Values from experiment

| compound | resistivity [μΩ cm], lab-measured |
|---|---|
| Ag0.297Pd0.703 (30 wt% Ag, 100 K) | 37 |
| Mg (99.80% purity, 293 K) | 4.5 |
| NbC (fcc) | 35 |
| Tb (293 K) | 114 |
| In | 9 |
| FeSi2 (α, 298 K) | 455 |
| Y (298 K) | 57 |
| Os (along c, 1600 K) | 44 |
| Pu0.934Ga0.066 (δ, 373 K) | 112 |
| Fe0.532Ni0.468 (composition converted from wt% Ni) | 45 |
| Co (wrought metal, 293 K) | 6.2 |
| Mg (800 K) | 13 |